La13.5Fe44.5B42 (relative to α-Fe, for Fe, 4.2 K) | measured | isomer shift 0.146 mm/s
SnF4(BrF3) (relative to β-Sn, for Sn) | measured | isomer shift -3 mm/s
Y2FeNbO7 (powder, distorted pyrochlore, relative to alpha-Fe; magnetic sextet, one of three Fe sites, for Fe, 298 K) | measured | isomer shift 0.27 mm/s
Fe0.924Mn0.076 (polycrystal, bcc, relative to alpha-Fe; Fe with 0 Mn nearest neighbours, for Fe, 298 K) | measured | isomer shift 0.005 mm/s
N2H6FeF5 (powder, relative to metallic iron at 293 K, for Fe, 77 K) | measured | isomer shift 0.522 mm/s
Na2Fe(CN)5NO(H2O)2 (relative to metallic Fe, for Fe, 298 K) | measured | isomer shift -0.258 mm/s
Fe1.6SiO4 (olivine, against Fe metal; octahedral Fe3+, for Fe, 290 K) | measured | isomer shift 0.39 mm/s
KSbF6 (relative to InSb, for Sb) | measured | isomer shift 12.3 mm/s
BaFeF5 (relative to stainless steel, for Fe, 300 K) | measured | isomer shift 0.58 mm/s
XeF2 (solid, vs xenon clathrate at 4.2 K, for Xe, 4.2 K) | measured | isomer shift 0.1 mm/s
FeS (troilite, relative to metallic iron, for Fe, 300 K) | measured | isomer shift 0.81 mm/s
Yb (170Yb, relative to YbAl2, for Yb) | measured | isomer shift -0.02 mm/s
Fe2Mg0.1Al0.1Si4O10(OH)2 (pyrophyllite, against Fe metal; octahedral Fe3+, 85% of area, for Fe, 298 K) | measured | isomer shift 0.36 mm/s
Fe2O3 (γ, tetrahedral site, relative to sodium nitroprusside (SNP), for Fe) | measured | isomer shift 0.535 mm/s
Zn0.15Fe2.85O4 (powder, spinel, relative to alpha-Fe at room temperature, octahedral B site, magnetic component, for Fe, 298 K) | measured | isomer shift 0.56 mm/s
Fe3O4 (Fd-3m, magnetite, relative to alpha-Fe; Fe2.5+ (octahedral) sextet, accessory magnetite in Balangero chrysotile, for Fe, 298 K) | measured | isomer shift 0.68 mm/s
Na2TeO3 (against 125I/Cu, for Te, 82 K) | measured | isomer shift 0.4 mm/s
Te (relative to I-125 in Cu source, for Te) | measured | isomer shift 0.5 mm/s
SnCl4 (relative to grey Sn, for Sn) | measured | isomer shift -1.3 mm/s
Fe3Ge (P63/mmc, hexagonal D0_19 (ε), relative to 57Fe in stainless steel, for Fe, 77 K) | measured | isomer shift 0.45 mm/s
Fe0.724Mn0.276 (polycrystal, ε, relative to α-Fe at 298 K, for Fe, 298 K) | measured | isomer shift -0.13 mm/s
Fe0.958C0.042 (bct martensite, relative to iron; Fe second-nearest neighbour to C, for Fe, 298 K) | measured | isomer shift 0.02 mm/s
FeGa2O4 (Fd-3m, partly inverse spinel, relative to sodium nitroprusside, Fe2+ on B sites, for Fe) | measured | isomer shift 1.2 mm/s
MnS (Fm-3m, powder, alabandite, relative to alpha-Fe; natural sample, 0.83 mass% Fe2+ impurity on Mn site, for Fe, 298 K) | measured | isomer shift 0.954 mm/s
Gd (dilute 119Sn impurity in host; relative to room-temperature CaSnO3 source, for Sn, 5 K) | measured | isomer shift 1.91 mm/s
Cs3Fe(CN)6 (relative to iron metal, for Fe, 80 K) | measured | isomer shift -0.037 mm/s
EuCl3(H2O)6 (151Eu 21.6 keV, against 151Sm in Sm2O3 source at room temperature, for Eu, 298 K) | measured | isomer shift -0.31 mm/s
ICl (129I, relative to ZnTe; at liquid nitrogen temperature, for I) | measured | isomer shift 1.73 mm/s
Fe4Bi2O9 (powder, tetrahedral site, against sodium nitroprusside, for Fe, 298 K) | measured | isomer shift 0.44 mm/s
Zn0.6Fe2.4O4 (powder, spinel, relative to alpha-Fe at room temperature, tetrahedral A site, for Fe, 298 K) | measured | isomer shift 0.29 mm/s
EuOI (against Eu2O3, for Eu, 298 K) | measured | isomer shift 0.02 mm/s
Ho2BaZnO5 (powder, against alpha-Fe; dilute Fe dopant at Zn site, for Fe) | measured | isomer shift 0.26 mm/s